Laboratory data

As measured, Na (atomization enthalpy of standard state, 298 K) is found to have a cohesive energy of 108.1 kJ/mol. As measured, Ta (standard enthalpy of atomization at 25 C, most stable form, 298 K) is found to have a cohesive energy of 782 kJ/mol. Pr (sublimation (atomisation) enthalpy) was studied experimentally, and its cohesive energy equals 357 kJ/mol. La (standard enthalpy of atomisation at 298.15 K, 298 K) was studied experimentally, and its cohesive energy equals 429 kJ/mol. Tl (sublimation enthalpy to monatomic gas at 298 K, 298 K) was studied experimentally, and its cohesive energy equals 182.2 kJ/mol. Er (standard enthalpy of atomisation) was studied experimentally, and its cohesive energy equals 317.1 kJ/mol. As measured, Pu (atomization enthalpy at 298 K, not 0 K, 298 K) is found to have a cohesive energy of 345 kJ/mol. As measured, Cd (atomisation enthalpy at 298 K, 298 K) is found to have a cohesive energy of 110 kJ/mol.